Take the band gap of PdSe to be around 0.2 eV.

The band gap of CePd2Ga is 0 eV, as it is metallic.